{"formula": "CoSO4 (β)", "source": "experimental", "unit cell": "a = 5.19 Å, b = 7.86 Å, c = 6.53 Å"}
{"formula": "Rb4Si2S6 (monoclinic)", "source": "experimental", "unit cell": "a = 13.23 Å, b = 6.86 Å, c = 9.53 Å"}
{"formula": "Zn0.5Mn0.5Ti1.5O4 (spinel)", "source": "experimental", "unit cell": "a = 8.45 Å"}
{"formula": "HfSiO4 (I41/amd)", "source": "experimental", "unit cell": "a = 6.58 Å, c = 5.97 Å"}
{"formula": "Mg85Zn6Y9 (18R-LPSO)", "source": "experimental", "unit cell": "a = 11.1 Å, b = 19.3 Å, c = 16 Å"}
{"formula": "Tb2Si2O7 (powder, type E (orthorhombic))", "source": "experimental", "unit cell": "a = 13.8 Å, b = 5.04 Å"}
{"formula": "BN (rhombohedral)", "source": "experimental", "unit cell": "a = 2.5 Å, c = 10.01 Å"}
{"formula": "NbC0.64H0.47 (fcc)", "source": "experimental", "unit cell": "a = 4.43 Å"}
{"formula": "NbTiAl3 (γ1, tetragonal)", "source": "experimental", "unit cell": "a = 8.42 Å, c = 4.54 Å"}
{"formula": "PrCl3(H2O)7 (triclinic reduced Niggli cell, Z=2, 298 K)", "source": "experimental", "unit cell": "a = 8.23 Å, b = 9.16 Å, c = 7.98 Å"}
{"formula": "Yb3O(OH)5Cl2 (Y3(OH)5OCl2 type, orthorhombic)", "source": "experimental", "unit cell": "b = 13.11 Å"}
{"formula": "ZrB2 (hexagonal)", "source": "experimental", "unit cell": "a = 3.15 Å, c = 3.53 Å"}
{"formula": "U (P42/mnm, β (tetragonal), high-temperature phase, above 668 C)", "source": "experimental", "unit cell": "a = 10.76 Å, c = 5.66 Å"}
{"formula": "BaAl2Si2O8 (celsian, monoclinic)", "source": "experimental", "unit cell": "b = 13.04 Å, c = 14.4 Å"}
{"formula": "BaTiO3 (polycrystal, tetragonal)", "source": "experimental", "unit cell": "a = 3.99 Å, c = 4.02 Å"}
{"formula": "Na2CoP2O7 (tetragonal)", "source": "experimental", "unit cell": "a = 7.71 Å, c = 10.3 Å"}
{"formula": "Mn0.8Zn0.2V2O4 (Fd-3m, spinel)", "source": "experimental", "unit cell": "a = 8.5 Å"}
{"formula": "PrZn (Pm-3m, CsCl type, 298 K)", "source": "experimental", "unit cell": "a = 3.68 Å"}
{"formula": "ZnS (F-43m, zincblende, 300 K)", "source": "experimental", "unit cell": "a = 5.41 Å"}
{"formula": "Ca3Al2O6 (Pa-3, cubic)", "source": "experimental", "unit cell": "a = 15.22 Å"}
{"formula": "Mg2SiO4 (β)", "source": "experimental", "unit cell": "a = 5.7 Å, b = 11.44 Å, c = 8.26 Å"}
{"formula": "Mn (P4132, β, A13, high-temperature phase)", "source": "experimental", "unit cell": "a = 6.31 Å"}
{"formula": "CrNiF5(H2O)7 (powder, triclinic, 298 K)", "source": "experimental", "unit cell": "a = 6.5 Å, b = 8.88 Å, c = 10.39 Å"}
{"formula": "U0.659Zr0.341Al2 (Fd-3m, MgCu2 type (C15))", "source": "experimental", "unit cell": "a = 7.68 Å"}